Measured properties

By experiment, one obtains for Ga (sublimation enthalpy) a cohesive energy of 272 kJ/mol.
Measurements on K (sublimation enthalpy at 25 C, 298 K) yield a cohesive energy of 90 kJ/mol.
By experiment, one obtains for Fe (heat of sublimation at 25 C, 298 K) a cohesive energy of 400 kJ/mol.
By experiment, one obtains for In (standard sublimation enthalpy, 298 K) a cohesive energy of 243 kJ/mol.